For LaOs2, the band gap is zero. SrOs4Sb12 is metallic, so its band gap is 0 eV. $E_g$(OsSi) = 0.34 eV. LaOs4Sb12 is a metallic conductor, and has no band gap.